Laboratory data

In the laboratory, XeMnF6 (for Mn) shows an effective paramagnetic moment of 3.86 μB.